| composition | formation enthalpy [kcal/mol], measured |
|---|---|
| LiCl (298 K) | -97.7 |
| Na2MoO4 (298 K) | -368 |
| RbF (298 K) | -131.9 |
| K2S5O6(H2O)1.5 (298 K) | -515.4 |
| U3O7 (tetragonal, 298 K) | -818.4 |
| CuO | -35 |
| KO2 (tetragonal, 298 K) | -68 |
| CuMg2 (298 K) | -6.95 |
| Ni(NO3)2(H2O)3 (298 K) | -317 |
| LaH2 (298 K) | -48.3 |
| Mn5N2 (298 K) | -58 |
| Al2O3 (γ, spinel, 298 K) | -384.8 |
| TaC0.455 (recalculated with newer Ta2O5 formation heat, 298 K) | -23.1 |
| UO2Cl2(H2O) (P21/m, 298 K) | -381.8 |
| Ag2O2 (298 K) | -6.3 |
| AuI | 0.3 |